Experimental results

[lab-measured] BaTiO3 (tetragonal, [111]-poled multidomain, 80 um domains, along [111], 298 K): piezoelectric coefficient d31 = -85 pC/N